Values from experiment

Si (donor, for Mn-Au pair) | experimental | defect level above the valence band 0.57 eV
Si (acceptor, substitutional, for In) | experimental | defect level above the valence band 0.15558 eV
InSb (acceptor, activation energy, for Mn) | experimental | defect level above the valence band 0.0095 eV
GaAs (acceptor, fourth of five levels, for Cu) | experimental | defect level above the valence band 0.24 eV
AlN (film, deep acceptor, 2-/1- transition, from donor-acceptor pair peak with assumed donor depth, for Al vacancy-oxygen complex (V_Al-O_N), 300 K) | experimental | defect level above the valence band 1.95 eV
Si (acceptor, for Au, 300 K) | experimental | defect level above the valence band 0.58 eV
Si (acceptor, plastically deformed, corrected for assumed 0.15 eV electrostatic interaction energy, for dislocation) | experimental | defect level above the valence band 0.37 eV
Si (donor, interstitial, activation energy, for Fe) | experimental | defect level above the valence band 0.39 eV
Si (ion-implanted impurity, for Ba) | experimental | defect level above the valence band 0.5 eV
Si (for Mo) | experimental | defect level above the valence band 0.3 eV
Ge (acceptor, -/0 transition, level H2, p-type, for substitutional Cu-interstitial Cu pair) | experimental | defect level above the valence band 0.09 eV
Si (acceptor, optical ionisation energy, for Al) | experimental | defect level above the valence band 0.0685 eV
Si (p-type, electron-irradiated and annealed, for vacancy-oxygen pair) | experimental | defect level above the valence band 1 eV
SiC (F-43m, 3C, acceptor, for Ga, 300 K) | experimental | defect level above the valence band 0.344 eV
GaP (deep acceptor, p-type, thermal ionisation energy, for Fe) | experimental | defect level above the valence band 0.7 eV
Si (bistable, one of two configurations, for Au-Cu pair) | experimental | defect level above the valence band 0.42 eV
C (diamond, acceptor, low B concentration, for B) | experimental | defect level above the valence band 0.37 eV
CdSe (acceptor, Cd site, for Cu) | experimental | defect level above the valence band 0.64 eV
SiC (acceptor, for Al) | experimental | defect level above the valence band 0.19 eV
GaN (acceptor, -/0, Ga site, for Cd) | experimental | defect level above the valence band 0.55 eV
GaN (P63mc, acceptor, one of several Zn levels, for Zn) | experimental | defect level above the valence band 0.37 eV
Si (0/+, interstitial Mn, for Mn-B pair) | experimental | defect level above the valence band 0.55 eV
CdTe (for Cu) | experimental | defect level above the valence band 0.15 eV
Si (acceptor, substitutional, for Tl) | experimental | defect level above the valence band 0.246 eV
Si (0/+ transition, emission activation energy, for interstitial carbon-interstitial oxygen pair) | experimental | defect level above the valence band 0.36 eV
Si (bistable, one of two configurations, for Au-Cu pair) | experimental | defect level above the valence band 0.32 eV
GaAs (EL2, upper of two levels, for As antisite, 8 K) | experimental | defect level above the valence band 0.75 eV
Si (neutron-irradiated p-type, tentative identification, for divacancy) | experimental | defect level above the valence band 0.18 eV
Si (interstitial, double donor, for Ti) | experimental | defect level above the valence band 0.28 eV
Si (double donor, interstitial, for V) | experimental | defect level above the valence band 0.31 eV
GaN (acceptor, one of four Zn-related levels, for Zn) | experimental | defect level above the valence band 1.72 eV
Ge (double acceptor, first ionisation level, for Zn) | experimental | defect level above the valence band 0.03 eV